Reported measurements

## SiO2 (amorphous, vitreous silica, at 1 MHz, synthetic Type III, 298 K)
Lab-measured results
static permittivity: 3.83

## BaTiO3 (ceramic, poled, along poling axis, free (constant stress), low signal, 298 K)
Lab-measured results
static permittivity: 1700

## PbZr0.65Ti0.35O3 (film, at 1 kHz, oriented film, along [111])
Lab-measured results
static permittivity: 1170

## MgO (at 92.9 GHz, 298 K)
Lab-measured results
static permittivity: 9.8

## PbZn0.3067Nb0.6133Ti0.08O3 (constant stress, [001] oriented, along [001])
Lab-measured results
static permittivity: 7000

## AlN (literature value)
Lab-measured results
static permittivity: 10

## Al2O3 (ceramic, at MHz frequency)
Lab-measured results
static permittivity: 9.35

## Pb0.96Ba0.04Zr0.50Ti0.50O3 (ceramic, tetragonal perovskite, poled, free (constant stress), along poling axis, with 0.4 wt% CeO2 and 0.2 wt% MnO2 added)
Lab-measured results
static permittivity: 850

## MnWO4 (component 33, at 5 to 500 kHz, 298 K)
Lab-measured results
static permittivity: 16.5

## Nb2O5 (Pbam, T, along orthogonal to needle axis and to largest-face axis)
Lab-measured results
static permittivity: 73

## SrTiO3 (77 K)
Lab-measured results
static permittivity: 1930

## ZnO (in the basal plane)
Lab-measured results
static permittivity: 9.26